Values from experiment

| composition | Pockels coefficient [pm/V], measured |
|---|---|
| LiNbO3 (at 500 nm, r13) | 9 |
| BaB2O4 (at 633 nm, β, r13, unclamped) | 0.27 |
| Sr0.5Ba0.5Nb2O6 (at 633 nm, effective rc = r33-(n1/n3)^3 r13, at 15 MHz) | 96 |
| NH4H2PO4 (tetragonal -42m, r63, clamped (high frequency)) | 5.5 |
| BaTiO3 (at 633 nm, r13, unclamped, absolute value, ferroelectric 4mm phase) | 14.5 |
| SiO2 (at 633 nm, α-quartz, r41, adiabatic, about 10 kHz) | 0.23 |
| Bi12TiO20 (at 632.8 nm, r41, unclamped) | 5.75 |
| GaAs (at 900 nm, r41) | 1.1 |